FeSbS (gudmundite) | experimental | unit cell a = 10 Å, b = 5.95 Å, c = 6.73 Å
FePd (P4/mmm, L10) | experimental | unit cell a = 3.86 Å, c = 3.73 Å
Nb0.33Os0.67 (I-43m, α-Mn) | experimental | unit cell a = 9.65 Å
LiIn (Fd-3m, NaTl type, measured at 300 K, corrected to 10 K for thermal expansion, 10 K) | experimental | unit cell a = 6.75 Å
Li3PO4 (powder, β) | experimental | unit cell a = 6.12 Å, b = 5.24 Å, c = 4.85 Å
Ho3Ru4Ge13 (Pm-3n, Pr3Rh4Sn13 type) | experimental | unit cell a = 8.95 Å
PrBa2Cu2.55Ni0.45O7 (ceramic, oxygen content 7-δ) | experimental | unit cell a = 3.9 Å, b = 3.92 Å, c = 11.67 Å
Cd3(PO4)2 (β') | experimental | unit cell a = 9.22 Å, b = 10.34 Å, c = 24.9 Å
Nd0.5Ca0.1Sr0.4MnO3 (polycrystal, orthorhombic perovskite) | experimental | unit cell a = 5.42 Å, b = 7.63 Å, c = 5.45 Å
HoBa2Cu3O7 (nominal O7) | experimental | unit cell c = 11.67 Å
VC (Fm-3m, rock-salt) | experimental | unit cell a = 4.16 Å
CsBiGeS4 (monoclinic) | experimental | unit cell a = 6.55 Å, b = 6.93 Å, c = 18.89 Å
Sm3S4 (I-43d, Th3P4 type) | experimental | unit cell a = 8.55 Å
Tl2Ca2Ba2Cu3O10 (pseudotetragonal subcell, oxygen content 10+delta) | experimental | unit cell a = 3.82 Å
CaAlSiN3 (orthorhombic, lightly Eu2+-doped phosphor) | experimental | unit cell a = 9.8 Å, b = 5.65 Å, c = 5.06 Å
Tl2SiF6 (Fm-3m, cubic) | experimental | unit cell a = 8.57 Å
GdAg (Pm-3m, CsCl type) | experimental | unit cell a = 3.65 Å
CdSe (cubic) | experimental | unit cell a = 6.04 Å
Mn1.04Pt0.96 (P4/mmm, CuAuI type, face-centred tetragonal cell, 298 K) | experimental | unit cell a = 3.99 Å, c = 3.67 Å
Co0.8Cd0.2Fe2O4 (Fd-3m, ceramic, cubic spinel, 298 K) | experimental | unit cell a = 8.44 Å
Mg3Si2O5(OH)4 (antigorite, natural serpentinite sample, orthorhombic six-layer cell) | experimental | unit cell b = 9.21 Å
Pb(UO2)(TeO3)2 (moctezumite) | experimental | unit cell a = 7.82 Å, b = 7.07 Å, c = 13.84 Å
MgSO4(H2O)7 (epsomite) | experimental | unit cell b = 11.99 Å, c = 6.86 Å
CuAgSe (P4/nmm, eucairite) | experimental | unit cell a = 4.07 Å, c = 6.29 Å
Cu2CdGeS4 (orthorhombic) | experimental | unit cell a = 7.7 Å
Pb9As13S28 (liveingite, monoclinic) | experimental | unit cell a = 8.43 Å
Cr (Im-3m, bcc) | experimental | unit cell a = 2.88 Å
Ag3SBr0.5I0.5 (β, cubic, 298 K) | experimental | unit cell a = 4.84 Å
Ag3Al (beta-Mn type (A13)) | experimental | unit cell a = 6.92 Å
CaZn2Si2O7(H2O) (junitoite) | experimental | unit cell a = 6.32 Å, b = 12.51 Å, c = 8.56 Å
Mn (Im-3m, δ, bcc, 1407 K) | experimental | unit cell a = 3.08 Å
CoGe2 | experimental | unit cell a = 5.68 Å, b = 5.68 Å, c = 10.81 Å